Measured properties

Researchers measured Fe (α, paramagnetic-state value, magnetic effect separated, for Cr) and found that its activation energy of diffusion is 267.4 kJ/mol. Researchers measured Nb2Al (interdiffusion, for Al, 1427 to 1773 K) and found that its activation energy of diffusion is 230.3 kJ/mol. When Ni0.494Co0.506 (60Co tracer, for Co, 853 to 1253 K) is measured, the activation energy of diffusion is 252 kJ/mol. When U (β, for U, 953 to 1033 K) is measured, the activation energy of diffusion is 175 kJ/mol. Researchers measured MgAl2O4 (Fd-3m, spinel, nominally dry, for O) and found that its activation energy of diffusion is 419 kJ/mol. When Ni (dilute, for Au) is measured, the activation energy of diffusion is 272 kJ/mol. Researchers measured AgCl (for Cl, 623 to 723 K) and found that its activation energy of diffusion is 172 kJ/mol. Researchers measured CeO2 (Fm-3m, fluorite, oxygen pressure 2.1e4 Pa, for O) and found that its activation energy of diffusion is 104 kJ/mol. Researchers measured Fe (γ, for C) and found that its activation energy of diffusion is 134 kJ/mol. Researchers measured Sn (I41/amd, β, tetragonal, for Sn, along c) and found that its activation energy of diffusion is 107.1 kJ/mol. Researchers measured LiNbO3 (through Z-cut face, for Er, along c, 1273 to 1373 K) and found that its activation energy of diffusion is 210 kJ/mol. When Si (polycrystal, substitutional dopant, for As) is measured, the activation energy of diffusion is 348.1 kJ/mol. Researchers measured Ti (polycrystal, β, for Be, 1188 to 1573 K) and found that its activation energy of diffusion is 168.3 kJ/mol. Researchers measured Be (for Be, 838 to 1338 K) and found that its activation energy of diffusion is 157.4 kJ/mol. Researchers measured Cu (for H) and found that its activation energy of diffusion is 38.5 kJ/mol. Researchers measured CaSiO3 (ceramic, α, sintered powder, for Ca) and found that its activation energy of diffusion is 469 kJ/mol.